compound	density (experimental) [g/cm³]
SnCl2(H2O)2 (298 K)	2.71
LaB6	4.73
Yb (293 K)	6.967
KCl (Fm-3m, NaCl structure, X-ray density, 298 K)	1.989
In (I4/mmm, A6, tetragonal)	7.28
GeP5 (R3m, rhombohedral)	3.65
Pb23Sb23S60Cl (dadsonite, triclinic, calculated from X-ray cell)	5.88
NpBr3 (given as specific gravity)	6.62
FeCO3 (hexagonal crystals, 298 K)	3.9
Mg3BN3 (hexagonal, Mg3BN3(I), low-pressure phase, calculated from lattice parameters)	2.4
Na6Mg(SO4)4 (P21/c, vanthoffite)	2.69
Al2SiO5 (kyanite)	3.63